Experimental results

Experiment gives NiO (trigonal, elastic, 300 K) a Debye temperature of 571.8 K.

Experiments find that Co (P63/mmc, hcp, low-temperature limit, calorimetric, 0 K) has a Debye temperature of 460 K.